Energy gap
- caesium tin chloride: 2.8 eV
- BaZnSnSe₄: 1.88 eV